Measurements on Si ((111) face, type-B epitaxial interface, thin (~70 A) silicide, flat-band, with NiSi2) yield a Schottky barrier for electrons of 0.79 eV.
By experiment, one obtains for Si ((111) face, epitaxial, 8-fold type B interface, with CoSi2) a Schottky barrier for electrons of 0.67 eV.